Values from experiment

Q: What band gap has been measured for Mo6S3Br6 (Cmcm, cleaved surface, p-type, scanning tunneling spectroscopy, 298 K)?
A: 1.64 eV.

Q: What band gap has been measured for AgBr (Fm-3m, rock-salt)?
A: 2.7 eV.

Task: give the experimental result for AlAs (indirect, X valley, extrapolated to 0 K, 0 K).
Answer: band gap 2.24 eV

Q: What band gap has been measured for Bi2S3?
A: 1.27 eV.

Task: give the experimental result for Se (monoclinic).
Answer: band gap 2.1 eV

Q: What band gap has been measured for PbS (Fm-3m, NaCl type, direct, at L, 77 K)?
A: 0.31 eV.

Task: give the experimental result for TaS3 (orthorhombic, Peierls gap 2Δ of the charge-density-wave state).
Answer: band gap 0.14 eV

Q: What band gap has been measured for Tl2O3 (degenerate n-type)?
A: 1.4 eV.